Values from experiment

| compound | Néel temperature [K], lab-measured |
|---|---|
| FeOCl | 89 |
| FePO4 (bulk crystalline) | 25 |
| Ce (P63/mmc, β, dhcp, only half of the 4f electrons order, probably cubic sites) | 12.5 |
| YbAl0.93Fe0.07B4 (α) | 6.7 |
| YMnO3 (powder, hexagonal) | 70 |
| Li2IrO3 (Cccm, γ, noncoplanar counter-rotating spiral order, approximate) | 38 |
| LaMnO3 (Pnma, ceramic, orthorhombic perovskite, argon annealed, with weak ferromagnetism) | 140 |
| Tl3Fe2S4 (orthorhombic) | 90 |
| Cu0.5Al0.5Cr2S4 | 14 |
| Cu0.5Ga0.5Cr2Se4 | 7 |
| DyNi2B2C | 10.5 |
| Ca5Ir3O12 | 10 |
| NdRh4B4 (upper of two antiferromagnetic transitions) | 1.5 |
| NiCr2S4 (NiAs type) | 200 |
| CuSO4(H2O)5 (triclinic) | 0.029 |
| ZnFe2O4 (Fd-3m, spinel) | 10.6 |
| MnSc2S4 (spinel, upper of two transitions) | 2.3 |
| CsMnF4(H2O)2 (canted, weak ferromagnetic moment; from susceptibility peak) | 1.55 |
| ErBa2Cu3O6.53 (powder, Er sublattice ordering) | 0.46 |
| Fe0.87Co0.13S | 680 |
| Ho (P63/mmc, hcp, helimagnetic to paramagnetic) | 133 |
| MnTe | 310 |
| FeS (F-43m, zincblende) | 234 |
| PrSn3 (Pm-3m, cubic) | 8.6 |